The bandgap of Cs2HgSn3S8 is 2.72 eV. The bandgap of Sr2ZnSn2OS6 is 3.52 eV. With a bandgap of 2.05 eV, Mg2SnS4 is a semiconductor. Li2CoSnS4 is a semiconductor with a bandgap of 2.42 eV.